Laboratory data

TiAl (P4/mmm, L10) by measurement -> Young's modulus 175 GPa
MgAl2O4 (Fd-3m, spinel, average value, 298 K) by measurement -> Young's modulus 304 GPa
Fe (Im-3m, ferrite (bcc), 518 K) by measurement -> Young's modulus 196 GPa
Al2O3 (whiskers) by measurement -> Young's modulus 483 GPa
AlN (ceramic, 220 W/m/K grade substrate) by measurement -> Young's modulus 310 GPa
C (Fd-3m, diamond, typical average value, 298 K) by measurement -> Young's modulus 1035 GPa
SiC (ceramic, hot pressed, typical value) by measurement -> Young's modulus 430 GPa
Ti (P63/mmc, α, hcp, along c, 298 K) by measurement -> Young's modulus 145 GPa
Ti0.8619Cr0.1381 (polycrystal, β (bcc), VRH average of measured single-crystal constants) by measurement -> Young's modulus 90.8 GPa
V by measurement -> Young's modulus 124 GPa
Al6Si2O13 (ceramic, mullite, reaction-sintered ZrO2-free mullite, not fully dense, may contain residual silica glass, 298 K) by measurement -> Young's modulus 200 GPa
TaNbHfZrTi by measurement -> Young's modulus 78.5 GPa